Mn2O3 (bixbyite, 298 K) | lab-measured | formation enthalpy -956.9 kJ/mol